Values from experiment

As measured, Li(N2H5)SO4 (at 436 nm, along c, 298 K) is found to have a refractive index of 1.55.
As measured, AlN (film, sputtered film, middle of transparent range) is found to have a refractive index of 1.94.
Al2O3 (R-3c, corundum, average value) was studied experimentally, and its refractive index equals 1.76.
Zn2(AsO4)(OH) (at 589 nm, adamite, biaxial crystal) was studied experimentally, and its refractive index equals 1.742.
NH4HCO3 (at 589 nm, teschemacherite, least principal value) was studied experimentally, and its refractive index equals 1.4227.
CuSeO3(H2O)2 (P212121, at 589 nm, chalcomenite, middle principal value) was studied experimentally, and its refractive index equals 1.731.
MgF2 (film, at 550 nm) was studied experimentally, and its refractive index equals 1.39.
As measured, NH4H2PO4 (at 486.1 nm, tetragonal, in the basal plane) is found to have a refractive index of 1.5314.
(UO3)4(H2O)5 (at 589 nm, orthorhombic, middle principal value) was studied experimentally, and its refractive index equals 1.89.
LiAlSi2O6 (at 589 nm, spodumene, least principal value) was studied experimentally, and its refractive index equals 1.651.
As measured, Ag3AsS3 (at 633 nm, light polarisation listed as parallel, [001] acoustic wave) is found to have a refractive index of 2.98.
Na0.2Ca0.8Al1.8Si2.2O8 (at 589 nm, plagioclase (bytownite), greatest principal value) was studied experimentally, and its refractive index equals 1.576.
As measured, PbO (Pbcm, at 589 nm, massicot, least principal value) is found to have a refractive index of 2.51.
MgF2 (at 2000 nm, tetragonal, in the basal plane) was studied experimentally, and its refractive index equals 1.368.
As measured, NaMnPO4 (at 589 nm, natrophilite, greatest principal value) is found to have a refractive index of 1.684.
KCl (rounded value) was studied experimentally, and its refractive index equals 1.5.
As measured, As2S3 (amorphous, at 1970 nm) is found to have a refractive index of 2.4268.
MnSO4(H2O)4 (P21/c, at 589 nm, middle principal value) was studied experimentally, and its refractive index equals 1.518.
NaCaBeSi2O6F (at 589 nm, leucophanite, single listed value) was studied experimentally, and its refractive index equals 1.595.
ZnS (powder, typical pigment, single average value) was studied experimentally, and its refractive index equals 2.37.
As measured, Be2(OH)(BO3) (Pbca, at 589 nm, hambergite, natural crystal, Madagascar, least principal value) is found to have a refractive index of 1.5536.
SnSe (orthorhombic distorted rock salt, 300 K) was studied experimentally, and its refractive index equals 3.9.
As measured, S (Fddd, at 589 nm, α, least principal value) is found to have a refractive index of 1.96.
As measured, CaF2 (infrared optical material) is found to have a refractive index of 1.4.